Experimental results

TiMn1.4V0.7 (Laves phase) | experimental | unit cell a = 4.889 Å, c = 7.986 Å
Si3N4 (P63/m, β) | experimental | unit cell a = 7.59 Å, c = 2.92 Å
MnF2 (P42/mnm, rutile) | experimental | unit cell a = 4.865 Å
Tl2CoF4 (tetragonal) | experimental | unit cell a = 4.114 Å, c = 14.05 Å
Pu (γ, orthorhombic) | experimental | unit cell a = 3.158 Å, b = 5.768 Å, c = 10.162 Å
K(UO2)2(SO4)(OH)3(H2O) (zippeite) | experimental | unit cell a = 8.755 Å, b = 13.987 Å, c = 17.73 Å
EuGd2Te4 (rhombohedral EuEr2Te4 type) | experimental | unit cell a = 7.72 Å, c = 11.888 Å
Ca9(H2O)2(PO4)6 (P63/m, H5_7 type) | experimental | unit cell a = 9.27 Å, c = 6.89 Å
GdSBr (monoclinic, P21/b setting, unique axis c) | experimental | unit cell a = 6.8 Å, b = 6.81 Å, c = 6.96 Å
Na2K3Ca10Al15(PO4)21(OH)7(H2O)26 (englishite, monoclinic) | experimental | unit cell a = 38.43 Å, b = 11.86 Å, c = 20.67 Å
WN | experimental | unit cell a = 2.89 Å
Nd3Ni29Si4B10 (P4/nmm, 298 K) | experimental | unit cell c = 7.873 Å